compound & method & Curie temperature [K] \\
\hline
GdFe11Ti (I4/mmm, ThMn12 type) & experiment & 600 \\
Pr (fcc, nonequilibrium cubic close-packed modification) & experiment & 8.7 \\
Fe73Nb7B20 (amorphous) & experiment & 419 \\
GdRu2 (P63/mmc, MgZn2 type) & experiment & 83 \\
CeSi1.85 & experiment & 1 \\
EuLiH3 & experiment & 38 \\
Sr2IrO4 (I41/acd, magnetic ordering onset, noncollinear spin structure) & experiment & 240 \\
Mn3O4 (I41/amd, hausmannite) & experiment & 41.8 \\
Eu0.66Nd0.34O0.66N0.34 (Fm-3m, NaCl type) & experiment & 80 \\
Pr0.65Sr0.35MnO3 (perovskite) & experiment & 294 \\
Li0.05Ni0.9Fe2.05O4 (polycrystal) & experiment & 880 \\
Fe3B (orthorhombic, crystallized from Fe80B20 glass) & experiment & 793 \\
Li0.5Fe1.25Cr1.25O4 (approximate) & experiment & 470 \\
Mn4N & experiment & 750 \\
Y3Fe5O12 (Ia-3d, garnet) & experiment & 555 \\
PbFe12O19 (powder, M-type hexaferrite) & experiment & 718 \\
Gd3Fe5O11.6F0.4 & experiment & 549 \\
Ni2MnIn (approximate value) & experiment & 290 \\
Co2B (tetragonal) & experiment & 429 \\
HoMo6S8 & experiment & 0.61 \\
UGe2 & experiment & 52 \\
GdCo12B6 & experiment & 163 \\
CeSi1.83 (I41/amd, α-ThSi2 type) & experiment & 5.5 \\
Cu1.4Fe1.6O3.6F0.4 (Fd-3m, spinel) & experiment & 643 \\
GdScGe (I4/mmm, CeScSi type, approximate) & experiment & 350 \\
Fe3Al (bcc, CsCl superlattice) & experiment & 773 \\
Co0.4Zn0.6Fe2O4 (Fd-3m, spinel) & experiment & 410 \\
Fe5Sn3 (γ2) & experiment & 588 \\
Fe2C (χ) & experiment & 520 \\
Ba3Co2Fe24O41 (P63/mmc, Z-type hexaferrite) & experiment & 680 \\
Fe1.5Cr1.5S4 & experiment & 302 \\
Eu0.49Nd0.51O0.49N0.51 (Fm-3m, NaCl type) & experiment & 66 \\